Reported measurements

In the laboratory, B2Ba0.67Pt3 (B2BaPt3 type) shows a superconducting temperature of 5.6 K.

In the laboratory, Rb2CsC60 (approximate maximum value) shows a superconducting temperature of 31 K.

In the laboratory, La0.96Ba1.92Cu3O7 (La-123 structure) shows a superconducting temperature of 55.3 K.

According to lab measurements, Nb3Sn (A15, heavily damaged (disordered) sample, residual resistivity 95.7 uohm cm) has a superconducting temperature of 9.15 K.

In the laboratory, ErRh4B4 (upper transition; re-entrant, normal again below 0.92 K) shows a superconducting temperature of 8.5 K.

According to lab measurements, Tc has a superconducting temperature of 7.82 K.

According to lab measurements, Rb3C60 (Fm-3m, fcc, cryolite structure) has a superconducting temperature of 30 K.

According to lab measurements, ErBa2Cu3O7 (ceramic, orthorhombic 1-2-3, transition midpoint; oxygen content 7-delta) has a superconducting temperature of 95 K.

According to lab measurements, V3Si (fast-neutron irradiated 4x10^20 cm^-2, annealed 750 C) has a superconducting temperature of 15.15 K.

In the laboratory, La2Rh3Si5 (U2Co3Si5 type, oI40) shows a superconducting temperature of 4.45 K.

According to lab measurements, Bi2Sr2Ca0.6Y0.4Cu2O8.29 has a superconducting temperature of 64 K.

In the laboratory, La1.85Sr0.15CuO4 (body-centred tetragonal) shows a superconducting temperature of 37 K.

According to lab measurements, Ir0.93Te2 (Pa-3, pyrite, approximate, Ir-deficient, high-pressure synthesised) has a superconducting temperature of 4.7 K.

According to lab measurements, B2Pt3Sr0.67 (B2BaPt3 type) has a superconducting temperature of 2.78 K.

According to lab measurements, Sn (film, approximate, centre of resistive transition) has a superconducting temperature of 3.7 K.

In the laboratory, Ti50V50 (polycrystal, homogenized 1400 C and quenched) shows a superconducting temperature of 7.8 K.